| compound | thermal conductivity [W/(m K)], measured |
|---|---|
| NaCl (83 K) | 26.6 |
| C (amorphous, film, ta-C, tetrahedral amorphous carbon, 20-100 nm thick, 298 K) | 4 |
| C (Fd-3m, diamond, 300 K) | 2200 |
| H2O (ice, 263 K) | 2.48 |